Experimental results

| compound | density [g/cm³], experimental |
|---|---|
| ScCl3 (rhombohedral, 298 K) | 2.4 |
| Ce (fcc) | 6.8 |
| DyFeO3 (Pnma, orthorhombic perovskite) | 7.8 |
| CsGdGeS4 (orthorhombic, calculated from X-ray cell) | 4.2 |